## AgInTe2 (chalcopyrite, to disordered NaCl structure, 300 K)
Measured results
transition pressure: 3 GPa

## ZnF2 (P42/mnm, rutile, to CaF2 type, coordination 6 to 8)
Measured results
transition pressure: 8 GPa

## Fe2TiO4 (Fd-3m, cubic spinel, to tetragonal spinel, 298 K)
Measured results
transition pressure: 9 GPa

## K (K-III, to oP8 structure, 298 K)
Measured results
transition pressure: 54 GPa

## Ce (Fm-3m, γ fcc, to α (fcc), isostructural, 298 K)
Measured results
transition pressure: 0.7 GPa

## RbBr (Fm-3m, B1 (rock-salt), to B2 (CsCl type), 298 K)
Measured results
transition pressure: 0.5 GPa

## HI (molecular conductor, to monatomic metal)
Measured results
transition pressure: 51 GPa

## NH4NO3 (III, to II, 348.3 K)
Measured results
transition pressure: 0.04 GPa